Experimental results

compound	Young's modulus (measured) [GPa]
Be (polycrystal)	305.2
Ni (film)	200
H2O (ice)	9.65
Fe (Im-3m, ferrite (bcc), 993 K)	145
(ZrO2)0.92(Y2O3)0.08 (ceramic, cubic, extrapolated to zero porosity, exponential fit, 298 K)	234.64
Pt (approximate, depends on sample preparation)	167
Gd3Ga5O12 (Nd-doped)	220
MgO (polycrystal, corrected to zero porosity, 273 K)	309
SiO2 (amorphous, optical fibre)	73
Te	41.3
GaN	294
BN (ceramic, hexagonal, along c, 296 K)	33.9
SiO2 (amorphous)	72.3
MgAl2O4 (ceramic)	238
SiO2 (quartz, X-cut, along a)	78.3
RuTa (P4/mmm, L1_0)	250
B4C (whisker, along its axis)	480
Ti (P63/mmc, hcp, average modulus)	116
Au (Fm-3m, fcc)	80.2
Ta (bcc)	175
Pb (approximate representative value)	16
SiC (F-43m, β, zincblende)	480
MoS2 (few-layer flakes, 5-25 layers, in the basal plane)	330
Fe80P13C7 (amorphous)	121.6